| formula | diffusion prefactor D0 [cm²/s], experimental |
|---|---|
| Si (interstitial diffusion, for H, 1365 to 1473 K) | 0.01 |
| InAs (F-43m, zincblende, for Au) | 0.00058 |
| Ce (δ, for Au, 999 to 1047 K) | 0.095 |
| GaSb (component I, for Fe, 773 to 923 K) | 0.05 |
| Zn0.9911Ag0.0089 (for Ag, in the basal plane, 593 to 688 K) | 0.69 |
| U (γ, chemical diffusion, for Sr, 1073 to 1273 K) | 0.00238 |
| Al0.885Zn0.115 (polycrystal, for Al, 613 to 733 K) | 0.035 |
| Pr (for Ag, 1070 to 1190 K) | 0.032 |
| Cr0.1Fe0.9 (interdiffusion, for Cr-Fe, 1039 to 1124 K) | 221 |
| GaAs (for Si) | 0.0004 |
| Zn (P63/mmc, polycrystal, hcp, for Zn) | 0.42 |
| Fe0.983V0.017 (for Cr) | 2 |
| Ti0.832Cr0.168 (for Cr, 1173 to 1473 K) | 0.09 |
| Sb (for Sb, along c, 773 to 893 K) | 22 |
| Mo0.23Ni0.77 (polycrystal, for Ni, 1373 to 1573 K) | 0.12 |
| Zn (for Cd, along c, 497 to 689 K) | 0.114 |
| Fe (α, paramagnetic range, for Fe) | 1.9 |
| LaF3 (for F, 273 to 503 K) | 0.00071 |
| InAs (for Ag) | 0.00073 |
| InSb (self-diffusion, for In) | 1.8e+13 |
| Pu0.4Zr0.6 (intrinsic diffusion in alloy, for Zr) | 0.2 |
| Ni (1 at% Ti, for Ti) | 0.86 |
| CoO (chemical diffusion coefficient, varies with oxygen pressure, for Co, 1273 to 1673 K) | 0.13 |
| Si (interstitial impurity, for Na) | 0.0016 |